For NiTi, the band gap is zero.

What is the band gap of Ne? It is about 21.58 eV.